LuAu has a band gap of 0 eV. It is a metal.

The band gap of UAuCu4 is 0 eV, as it is metallic.